Values from experiment

Task: give the experimental result for Y3Fe5O12 (along [001]).
Answer: longitudinal speed of sound 7.21 km/s

Q: What longitudinal speed of sound has been measured for ZnS (hexagonal, along c, 293 K)?
A: 5.818 km/s.

Q: What longitudinal speed of sound has been measured for SiO2 (α-quartz, adiabatic, Hill average from single-crystal elastic constants, 298 K)?
A: 6.048 km/s.

Task: give the experimental result for Pb5Ge3O11 (trigonal, Hill average of single-crystal constants, adiabatic, 298 K).
Answer: longitudinal speed of sound 3.119 km/s

Q: What longitudinal speed of sound has been measured for SiC (ceramic, armour-grade tile, density 3.154 g/cm3)?
A: 12 km/s.

Task: give the experimental result for NH4Cl (solid, at 10 MHz, along [110], 297 K).
Answer: longitudinal speed of sound 4.605 km/s

Q: What longitudinal speed of sound has been measured for KMg3AlSi3O10(OH)2 (phlogopite, sample of density 2.82 g/cm3, along [001])?
A: 4.26 km/s.

Q: What longitudinal speed of sound has been measured for Ag (film, 45 nm evaporated film on BK7 glass, along film normal)?
A: 3.78 km/s.